Reported measurements

compound & method & formation enthalpy [kJ/mol] \\
\hline
Te2P2O9 (298 K) & experiment & -2260 \\
CuCl (cubic, 298 K) & experiment & -137 \\
BeO (hexagonal, 293 K) & experiment & -611 \\
Ga2O3 & experiment & -1090 \\